Laboratory data

formula, source, unit cell
CaCl2(NH3)2 (powder), experimental, "a = 6.004 Å, b = 7.825 Å, c = 12.349 Å"
"CdRbP3O9 (P-6c2, benitoite type)", experimental, "a = 6.858 Å, c = 10.211 Å"
CdSe, experimental, a = 4.3 Å
"Sm2Fe23B3 (I-43d, 298 K)", experimental, a = 14.06 Å
Cs3Ir(NO2)6, experimental, a = 11.19 Å
Ag2S (acanthite), experimental, "a = 4.231 Å, b = 6.93 Å, c = 9.526 Å"
CoS (NiAs type), experimental, a = 3.38 Å
CaLu2S4 (orthorhombic), experimental, "a = 12.82 Å, b = 12.95 Å, c = 3.83 Å"